Scandium diboride (ScB2) is metallic, so its band gap is 0 eV.

For molybdenum monoboride (MoB), the band gap is zero.